Laboratory data

Q: What unit cell has been measured for ScIr3B2 (ErIr3B2 type)?
A: a = 5.34 Å, b = 9.31 Å, c = 3.06 Å.

Task: give the experimental result for AuMn (tetragonal).
Answer: unit cell a = 3.29 Å, c = 3.13 Å

Task: give the experimental result for LiEu4(BN2)3 (cubic).
Answer: unit cell a = 7.43 Å

Q: What unit cell has been measured for Ca3Fe2Ge3O12 (Ia-3d, garnet)?
A: a = 12.32 Å.

Q: What unit cell has been measured for Tc (hP2, 298 K)?
A: a = 2.74 Å, c = 4.39 Å.

Task: give the experimental result for GdOOH (monoclinic).
Answer: unit cell a = 6.06 Å, b = 3.71 Å, c = 4.34 Å

Q: What unit cell has been measured for Hg2P2Se6 (monoclinic)?
A: b = 11.38 Å.

Task: give the experimental result for Ce1.117Fe4B4 (298 K).
Answer: unit cell a = 7.06 Å

Q: What unit cell has been measured for CeAl3(PO4)2(OH)6 (R-3m, powder, florencite)?
A: a = 6.96 Å, c = 16.33 Å.

Q: What unit cell has been measured for LiAlSiO4 (β-eucryptite, not heat treated)?
A: a = 10.5 Å, c = 11.19 Å.

Q: What unit cell has been measured for Ni2FeGa (Heusler, cubic parent phase, 298 K)?
A: a = 5.74 Å.

Task: give the experimental result for Fe(NH3)6Cl2 (Fm-3m, K2PtCl6 type).
Answer: unit cell a = 10.15 Å

Task: give the experimental result for Ca3TiMg(GeO4)3 (Ia-3d, garnet).
Answer: unit cell a = 12.35 Å

Q: What unit cell has been measured for Tl0.5Pb0.5Sr2Ca2Cu3O9 (tetragonal)?
A: a = 3.81 Å, c = 15.23 Å.

Q: What unit cell has been measured for CaSiO3 (β, wollastonite-1A)?
A: a = 7.89 Å, b = 7.37 Å, c = 7.04 Å.

Task: give the experimental result for MnMoO4 (α).
Answer: unit cell b = 9.52 Å

Task: give the experimental result for Ti2CoH3 (cubic).
Answer: unit cell a = 11.8 Å

Task: give the experimental result for Co3S4 (Fd-3m, H1_1 (spinel type)).
Answer: unit cell a = 9.42 Å

Task: give the experimental result for CsCd4Ga5Se12 (hexagonal setting of rhombohedral cell).
Answer: unit cell a = 14.4 Å, c = 9.79 Å

Q: What unit cell has been measured for Nd0.9Y0.1MnO3 (polycrystal, orthorhombic perovskite, Pbnm, 300 K)?
A: a = 5.4 Å, b = 5.85 Å, c = 7.53 Å.

Task: give the experimental result for NH4AlCl4 (barite type).
Answer: unit cell a = 11.01 Å, b = 7.07 Å, c = 9.26 Å

Q: What unit cell has been measured for Ti3B4 (orthorhombic)?
A: a = 13.73 Å, b = 3.04 Å, c = 3.26 Å.

Task: give the experimental result for La0.5Ca0.5Mn0.5Fe0.5O3 (powder, orthorhombic perovskite).
Answer: unit cell a = 5.44 Å, b = 7.68 Å, c = 5.44 Å

Q: What unit cell has been measured for DyBa2SnO5.5 (powder, complex cubic perovskite, 298 K)?
A: a = 8.52 Å.